Laboratory data

composition	bond length (lab-measured) [Å]
In4Se3 (average In(III)-Se distance, for In-Se)	2.69
C4F (for C-F)	1.4
Ce(IO3)4H2O (I1 site, one of several bonds, for I-O)	1.83
FeB (orthorhombic, for B-B)	1.8
ZnCl2 (amorphous, for Zn-Cl)	2.29
AlOOH (for O-H)	0.99
TbO2 (for Tb-O)	2.26
Ca3(PO4)2 (average P-O bond length, for P-O)	1.531
CaC2 (P21/c, CaC2 III, monoclinic, for C-C)	1.24
Ag3CuS2 (jalpaite, longer of two Ag-S bonds, for Ag-S)	2.57
YBa2Cu3O6.96 (Pmmm, powder, orthorhombic, Cu2-O3 in-plane bond, for Cu-O, 296 K)	1.961
Cu3N (Pm-3m, for Cu-N)	1.91
Cs2PtCl6 (cubic, for Pt-Cl)	2.34
PbO2 (rutile type, other two of the six M-X bonds, for Pb-O)	2.154
V (for V-V, 303 K)	2.6224
Fe2GeO4 (Fd-3m, brunogierite, spinel type, for Ge-O)	1.771